Reported measurements

formula	transition pressure (experimental) [GPa]
Sc (tP4, to undetermined structure)	104
Cs (to Cs-III, 300 K)	4.2
Li15Si4 (cubic, onset, to orthorhombic Fdd2 beta phase, sluggish, nearly complete at 18 GPa)	7
H2O (molecular, to atomic lattice)	60
Cs (Cs-II (fcc), to Cs-III (fcc, isostructural))	4.2
ZnS (ZnS type, to NaCl or NiAs type (coordination 4 to 6))	15
Mg0.91Fe0.09SiO3 (perovskite, to post-perovskite, onset of two-phase region, 2400 K)	109
P (simple hexagonal, to bcc)	262
CaRuO3 (perovskite, to post-perovskite (CaIrO3-type), 1473 K)	24
BaFe1.39Cr0.61As2 (I4/mmm, powder, ThCr2Si2 type, to isostructural collapsed tetragonal, from c/a kink, 298 K)	20.3
HgTe (C2221, orthorhombic C2221, to cinnabar structure)	2.6
Sb2O3 (β, first-order transition, Ne medium)	15